{"formula": "KFeF3 (perovskite)", "source": "measured", "unit cell": "a = 4.12 Å"}
{"formula": "La4MgNi19 (polycrystal, 3R, coexists with 2H polytype)", "source": "measured", "unit cell": "a = 5.03 Å, c = 48.34 Å"}
{"formula": "Rb2O(Al2O3)11 (β-alumina)", "source": "measured", "unit cell": "a = 5.6 Å, c = 22.88 Å"}
{"formula": "Rb2CeO3 (R-3m, powder, high-temperature, α-NaFeO2 type)", "source": "measured", "unit cell": "a = 3.84 Å, c = 18.47 Å"}
{"formula": "Na5InO4 (β)", "source": "measured", "unit cell": "a = 7.61 Å, b = 7.39 Å, c = 5.48 Å"}
{"formula": "CuRhMnO4 (spinel)", "source": "measured", "unit cell": "a = 8.38 Å"}
{"formula": "CuAlAsO5 (urusovite)", "source": "measured", "unit cell": "c = 5.58 Å"}
{"formula": "ErLaS3 (CeTmS3 type, monoclinic, angle is gamma)", "source": "measured", "unit cell": "a = 11.1 Å, b = 21.2 Å, c = 3.99 Å"}
{"formula": "Na2PuF6 (β3, hexagonal)", "source": "measured", "unit cell": "a = 6.07 Å, c = 7.15 Å"}
{"formula": "GdCo4B (P6/mmm, CeCo4B type, 298 K)", "source": "measured", "unit cell": "a = 5.06 Å"}
{"formula": "Ca3Mn(OH)6(SO4)(CO3)(H2O)12 (P63, jouravskite)", "source": "measured", "unit cell": "a = 11.06 Å, c = 10.5 Å"}
{"formula": "Sr(Fe0.5Sb0.5)O3 (Fm-3m, (NH4)3FeF6 type)", "source": "measured", "unit cell": "a = 7.92 Å"}